Laboratory data

Al2(SO4)3(H2O)18 (at 589 nm, middle principal value, 293 K) was studied experimentally, and its refractive index equals 1.476. Al2O3 (sapphire, near infrared transmission peak) was studied experimentally, and its refractive index equals 1.7. As measured, GaP (at 632.8 nm) is found to have a refractive index of 3.308. As measured, KBr (at 2500 nm) is found to have a refractive index of 1.5. As measured, CaSiO3 (at 589 nm, wollastonite, triclinic, mean index) is found to have a refractive index of 1.63. Bi12GeO20 (at 633 nm) was studied experimentally, and its refractive index equals 2.545. YF3 (at 589 nm, least principal value) was studied experimentally, and its refractive index equals 1.536. As measured, SrCuSi4O10 (at 589 nm, wesselsite, along c) is found to have a refractive index of 1.59. As measured, CaAl12O19 (approximate, 1-2% Nd) is found to have a refractive index of 1.7. As measured, Al2SiO5 (at 589 nm, andalusite, mean over polarisations) is found to have a refractive index of 1.64. Ir3Si5 (film, at 193.7 nm, polycrystalline film) was studied experimentally, and its refractive index equals 1.676. As measured, Si3N4 (at 589 nm, α, along c) is found to have a refractive index of 2.11. As measured, Cu (film, at 650 nm, thick annealed film) is found to have a refractive index of 0.13. Rb2Co(SO4)2(H2O)6 (at 589 nm, greatest principal value, 298 K) was studied experimentally, and its refractive index equals 1.5014. SiO2 (at 633 nm, trigonal) was studied experimentally, and its refractive index equals 1.542. As measured, Bi6Te2Mo2O21 (at 589 nm, chiluite, along c) is found to have a refractive index of 2.3. As measured, Mg2(UO2)(CO3)3(H2O)18 (P21/c, at 589 nm, bayleyite, synthetic, least principal value) is found to have a refractive index of 1.453. As measured, CoSeO4(H2O)6 (at 589 nm, single value listed) is found to have a refractive index of 1.5225. As measured, Al2SiO4F2 (topaz, single value for birefringent gem) is found to have a refractive index of 1.62. As measured, ZnSe (polycrystal, at 10600 nm, standard CVD) is found to have a refractive index of 2.4. NH4H2PO4 (at 265 nm, along c, 293 K) was studied experimentally, and its refractive index equals 1.54. NaAlSi3O8 (albite, single value for birefringent crystal) was studied experimentally, and its refractive index equals 1.529. As measured, K2Pt(SCN)6 (least principal value) is found to have a refractive index of 1.82. As measured, Na2Ca2Al6Si9O30(H2O)8 (at 589 nm, mesolite, middle principal value) is found to have a refractive index of 1.5. As measured, Na2CO3 (at 589 nm, monoclinic, greatest principal value) is found to have a refractive index of 1.544. As measured, Al2SiO5 (at 589 nm, sillimanite, least principal value) is found to have a refractive index of 1.659. LuAlO3 (at 365 nm, perovskite, Ce-doped) was studied experimentally, and its refractive index equals 1.94. As measured, Pb5(VO4)3Cl (at 691 nm, vanadinite, along c) is found to have a refractive index of 2.313. Pt (at 441 nm, electrolytic) was studied experimentally, and its refractive index equals 1.94. As measured, Mg3B2O6 (at 589 nm, least principal value) is found to have a refractive index of 1.652. As measured, (NH4)2B10O16(H2O)5 (at 589 nm, ammonioborite, greatest principal value) is found to have a refractive index of 1.54. Mn3B2O6 (at 589 nm, jimboite, greatest principal value) was studied experimentally, and its refractive index equals 1.821.